Experimental results

[lab-measured] Rb (83 K): resistivity = 2.5 μΩ cm
[lab-measured] Co0.5Fe0.5 (approximate composition, typical value): resistivity = 4 μΩ cm